Laboratory data

| compound | unit cell, lab-measured |
|---|---|
| CaSi (orthorhombic) | a = 3.91 Å, b = 4.59 Å, c = 10.8 Å |